Laboratory data

| formula | bulk modulus [GPa], experimental |
|---|---|
| Al (Fm-3m, fcc, adiabatic, 4 K) | 79.4 |
| C (Fd-3m, diamond, from single-crystal elastic constants, 298 K) | 417 |
| Ni (fcc, 0 K) | 188 |
| Mg10Si3O18H4 (superhydrous phase B, isothermal, P-V-T fit with K' fixed at 5.8, Au pressure scale) | 132 |
| NaCl | 24.1 |
| TiC (isothermal, 298 K) | 220 |
| Cu (Fm-3m, fcc) | 142 |
| Mn2Si2O6 (P21/c, clinopyroxene P21/c) | 102 |
| Mg2SiO4 (forsterite (olivine), adiabatic, 298 K) | 129.5 |
| KCl0.2Br0.8 (cubic, derived from single-crystal elastic constants, 298 K) | 15.8 |
| Zr0.88Y0.24O2.12 (Fm-3m, cubic, typically 12% yttria) | 205 |
| Al2O3 (R-3c, corundum, isothermal, 1300 K) | 220.9 |
| Mo (Im-3m, polycrystal, bcc, 298 K) | 261.2 |
| Pb (approximate typical value) | 41 |
| H2O (Pn-3m, ice VII, Birch-Murnaghan fit, extrapolated to zero pressure, 300 K) | 23.7 |
| ZnS (zincblende) | 76.37 |